Values from experiment

Researchers measured CaSn(BO3)2 (R-3, at 589 nm, nordenskiöldine, dolomite type, natural mineral, along c) and found that its refractive index is 1.7.
Researchers measured NaClO4 (Cmcm, at 589 nm, orthorhombic, greatest principal value) and found that its refractive index is 1.5.